Values from experiment

compound, source, refractive index
"Ca3Al2(SiO4)3 (at 589 nm, grossular garnet)", measured, 1.744
"MgSO4(H2O)6 (at 589 nm, middle principal value)", measured, 1.453
"LiYF4 (at 3800 nm, along c)", measured, 1.4476
"LiF (at 200 nm, read from a plotted curve)", measured, 1.441